compound & method & unit cell \\
\hline
TlSr1.5La0.5CuO5 (P4/mmm, powder, 1021 type, oxygen content 5+delta) & experiment & a = 3.762 Å, c = 8.923 Å \\
Li3AmO4 (powder, Li3UO4 type, tetragonal) & experiment & a = 4.459 Å, c = 8.355 Å \\
La0.6Ca0.4MnO3 (powder, orthorhombic perovskite) & experiment & a = 5.431 Å, b = 7.666 Å, c = 5.444 Å \\
Ca2SiO4 (powder, γ) & experiment & b = 11.28 Å \\
BaS2O3(H2O) & experiment & a = 7.386 Å, b = 20.05 Å, c = 7.191 Å \\
Au61.1Ga25.0Ca13.9 (Pa-3, 2/1 approximant, Tsai-type) & experiment & a = 23.938 Å \\
La0.667Ca0.333Mn0.95Fe0.05O3 (powder, orthorhombic perovskite) & experiment & a = 5.46 Å, b = 7.706 Å, c = 5.466 Å \\
RhGe (MnP type) & experiment & a = 6.49 Å, b = 5.71 Å, c = 3.26 Å \\